W (298 to 1366 K) by measurement -> linear thermal expansion coefficient 4.41 10⁻⁶/K
BaZr4P6O24 (along c) by measurement -> linear thermal expansion coefficient -1.8 10⁻⁶/K
ZnS (CVD material) by measurement -> linear thermal expansion coefficient 7.85 10⁻⁶/K
BN (along a) by measurement -> linear thermal expansion coefficient -2.3 10⁻⁶/K
Ni by measurement -> linear thermal expansion coefficient 12 10⁻⁶/K
BaZr0.95Y0.05O3 (perovskite, oxygen-deficient (O3-delta), dry Ar, 303 to 1273 K) by measurement -> linear thermal expansion coefficient 8.62 10⁻⁶/K
(CaO)3(SiO2)2(H2O)3 (afwillite, along b, 298 K) by measurement -> linear thermal expansion coefficient 6.7 10⁻⁶/K
Th (alpha, fcc, 948 to 1273 K) by measurement -> linear thermal expansion coefficient 13.8 10⁻⁶/K